Measured properties

Experiments find that Y2Mn9Al8 (R-3m, Th2Zn17 type) has a unit cell of a = 8.9 Å, c = 12.97 Å. Experiments find that HfNi (powder, BCr type, 298 K) has a unit cell of a = 3.22 Å, b = 9.79 Å, c = 4.12 Å.